When B (R-3m, β-rhombohedral) is measured, the hole mobility is 2 cm²/(V s).

When GaSb (F-43m, zinc blende) is measured, the hole mobility is 650 cm²/(V s).

Researchers measured Si (in high-purity n-type, drift, 300 K) and found that its hole mobility is 500 cm²/(V s).

Researchers measured GaAs (film, 4.2e+19 carriers per cm³, p-type, carbon-doped, Hall, 300 K) and found that its hole mobility is 81 cm²/(V s).

When ZnGeP2 (I-42d, 1e+10 carriers per cm³, chalcopyrite, Cu-doped, p-type, Hall, 300 K) is measured, the hole mobility is 13 cm²/(V s).

Researchers measured Cu2SnS3 (film, p-type) and found that its hole mobility is 0.51 cm²/(V s).

Researchers measured Si (2e+18 carriers per cm³, p-type, Ga-doped) and found that its hole mobility is 100 cm²/(V s).

Researchers measured CdSb (lightly doped, 300 K) and found that its hole mobility is 1000 cm²/(V s).